Values from experiment

- LiTaO3 (at 630 nm, in the basal plane, 298 K): refractive index (lab-measured) 2.2
- Mg7Si8O22F2 (at 589 nm, cummingtonite, monoclinic, least principal value): refractive index (lab-measured) 1.6